Laboratory data

| compound | superconducting temperature [K], experimental |
|---|---|
| Nb3Se4 (Nb3Te4 type) | 2 |
| YB6 | 8.4 |
| YSrCa2Cu4O8 | 101 |
| HgBa2Ca2Cu3O8 (oxygen excess delta) | 135 |